Measured properties

Measurements on Pd (293 K) yield a thermal conductivity of 70.02 W/(m K). Measurements on SiC (ceramic, hot-pressed, improved grade, approximate, 298 K) yield a thermal conductivity of 140 W/(m K). By experiment, one obtains for KAlSi3O8 (microcline, 298 K) a thermal conductivity of 2.4 W/(m K). By experiment, one obtains for Al2SiO5 (kyanite, along b, 422 K) a thermal conductivity of 12.3 W/(m K). Measurements on Sn0.97Pb0.03Se (lattice part, p-type, 300 K) yield a thermal conductivity of 1.22 W/(m K). By experiment, one obtains for Mg2Al4Si5O18 (ceramic, cordierite, technical ceramic, typical grade, 300 to 600 K) a thermal conductivity of 1.5 W/(m K). By experiment, one obtains for CeO2 (nonporous, 400 K) a thermal conductivity of 12.46 W/(m K). By experiment, one obtains for C (Fd-3m, diamond) a thermal conductivity of 1300 W/(m K). Measurements on UO2 (298 K) yield a thermal conductivity of 10.2 W/(m K). By experiment, one obtains for CaF2 (Yb-doped) a thermal conductivity of 9.7 W/(m K). By experiment, one obtains for Pd (194 K) a thermal conductivity of 76 W/(m K). By experiment, one obtains for Al2O3 (ceramic, technical ceramic, density 3.85 g/cm3, 293 K) a thermal conductivity of 28 W/(m K). By experiment, one obtains for Rh (83 K) a thermal conductivity of 212.83 W/(m K). By experiment, one obtains for TiNi (near-equiatomic shape-memory alloy) a thermal conductivity of 20.9 W/(m K). Measurements on Lu1.946Yb0.054O3 (2.7 at% Yb-doped Lu2O3) yield a thermal conductivity of 11 W/(m K). Measurements on ZrNiSn (F-43m, half-Heusler, lattice part, approximate) yield a thermal conductivity of 10 W/(m K). Measurements on C (diamond, type IIb, 293 K) yield a thermal conductivity of 1350 W/(m K). By experiment, one obtains for Cu0.7Zn0.3 (brass, Cu 70% Zn 30%, 373.2 K) a thermal conductivity of 128 W/(m K). By experiment, one obtains for Ag (approximate rounded value, 1200 K) a thermal conductivity of 380 W/(m K). By experiment, one obtains for Al2O3 (298 K) a thermal conductivity of 44.5 W/(m K). Measurements on Be (1072 K) yield a thermal conductivity of 88.3 W/(m K). By experiment, one obtains for BeO (ceramic, 298 K) a thermal conductivity of 230 W/(m K). Measurements on Al (99.5% purity, 273 K) yield a thermal conductivity of 210 W/(m K). Measurements on Ga yield a thermal conductivity of 33.5 W/(m K).